- Cu2S (chalcocite, monoclinic): unit cell (experimental) a = 15.246 Å, b = 11.884 Å, c = 13.494 Å
- Kr (fcc): unit cell (experimental) a = 5.81 Å
- Ga2EuTe4 (orthorhombic): unit cell (experimental) a = 11.06 Å, b = 6.6 Å, c = 11 Å
- Cu3Ge (ε1, orthorhombically distorted A3 type): unit cell (experimental) a = 2.645 Å, b = 4.553 Å, c = 4.202 Å
- Si (intrinsic silicon): unit cell (experimental) a = 5.431 Å
- KCoO2 (powder, β, tetragonal): unit cell (experimental) a = 5.72 Å, c = 7.4 Å
- RhTe2 (Pa-3, pyrite type, low-temperature modification): unit cell (experimental) a = 6.441 Å
- NaBSi2O5(OH)2 (searlesite): unit cell (experimental) b = 7.049 Å
- CuSe3Br (orthorhombic): unit cell (experimental) a = 14.363 Å, b = 4.488 Å, c = 7.696 Å
- Sn (α (grey tin)): unit cell (experimental) a = 6.491 Å
- GdMnO3 (orthorhombic perovskite, from nitrate solution, oxygen content not analysed): unit cell (experimental) a = 5.313 Å, b = 5.853 Å, c = 7.432 Å
- Ti (polycrystal, substrate blasted with 250-320 um grit and acid etched, under coating): unit cell (experimental) a = 2.931 Å, c = 4.646 Å
- (NH4)1.25Al11O17.125 (P63/mmc, β-alumina, ion-exchanged): unit cell (experimental) c = 22.888 Å
- Pr2Co7H2.5: unit cell (experimental) a = 5.081 Å, c = 26.3 Å
- W20O58 (monoclinic): unit cell (experimental) a = 12.05 Å, b = 3.767 Å, c = 23.59 Å
- MgLa (Pm-3m, CsCl type): unit cell (experimental) a = 3.97 Å
- Nb0.815Sn0.185 (Pm-3n, beta-W type, Nb-rich, 81.5 at.% Nb): unit cell (experimental) a = 5.28 Å
- Y0.75Sc0.25CrB4 (298 K): unit cell (experimental) a = 5.918 Å, b = 11.428 Å, c = 3.438 Å
- SrMoO3 (perovskite): unit cell (experimental) a = 3.975 Å
- Cu4Cd3 (F-43m, Cu4Cd3 type): unit cell (experimental) a = 25.87 Å
- Cu2Se (Fm-3m, fluorite type): unit cell (experimental) a = 5.761 Å
- Ti (293 K): unit cell (experimental) a = 2.95 Å, c = 4.683 Å
- Au64Ge22Yb14 (Im-3, 1/1 approximant, Tsai-type): unit cell (experimental) a = 14.724 Å
- Ba8.01Ga16.57Sn28.62Sb0.81 (I-43m, type-VIII clathrate, Sn flux, 300 K): unit cell (experimental) a = 11.573 Å
- CuSe (klockmannite, deformed covellite type, hexagonal): unit cell (experimental) a = 14.206 Å, c = 17.25 Å
- SiC (R3m, 75R): unit cell (experimental) a = 3.08 Å, c = 188.9 Å
- InAs (cubic): unit cell (experimental) a = 6.04 Å
- YCo6Ge6 (YCo6Ge6 type): unit cell (experimental) a = 5.074 Å, c = 3.908 Å
- MgSiO3 (enstatite): unit cell (experimental) a = 18.22 Å, b = 8.829 Å, c = 5.192 Å
- SrPd2Sb2 (P4/nmm, polycrystal, CaBe2Ge2 type, 1.9 K superconducting phase (HSP), 298 K): unit cell (experimental) a = 4.637 Å, c = 10.668 Å
- AgBiS2 (R-3m, β, matildite): unit cell (experimental) a = 4.07 Å, c = 19.06 Å
- CdTe (F-43m, zincblende (B3)): unit cell (experimental) a = 6.43 Å